Reported measurements

[measured] Fe: work function = 4.49 eV
[measured] Sr (polycrystal, not well substantiated): work function = 2.59 eV
[measured] W2B5 (298 K): work function = 3.82 eV
[measured] Tl: work function = 3.84 eV
[measured] W ((113) face): work function = 4.18 eV
[measured] Yb: work function = 2.59 eV
[measured] Ir ((110) face, fcc): work function = 5.42 eV
[measured] In: work function = 4.06 eV
[measured] Cr (approximate, surface state affects value): work function = 4.45 eV
[measured] Ge: work function = 4.56 eV
[measured] U (film, deposited on W(100)): work function = 3.73 eV
[measured] Gd2O3 (effective work function at T, 1850 K): work function = 3.1 eV